Reported measurements

| composition | resistivity [μΩ cm], experimental |
|---|---|
| Pt0.697Ir0.303 (nominal composition, converted from wt%) | 35 |
| ZrC0.964N0.002 (vapour-deposited, preferred orientation) | 182 |
| Cu (residual resistivity subtracted, 200 K) | 1.1 |
| Nb (polycrystal, 99.9% pure wire, vacuum annealed at 1000 C, 313 K) | 16.17 |
| Mg (99.93% purity, 553 K) | 9.042 |
| HfC (Fm-3m, NaCl type) | 51.5 |
| Ni72Fe18Rh10 (film, 100 Å thick) | 66 |
| Pb (conductivity, 273 K) | 19.2 |
| MgZn5 (polycrystal, electrical conductivity, deformed sample, 103 K) | 10.526 |
| Cu0.99Ni0.01 (1 at.% impurity dissolved in Cu) | 2.8 |
| Ni (wire, 1023 K) | 37 |
| Cu (fcc, 298 K) | 1.712 |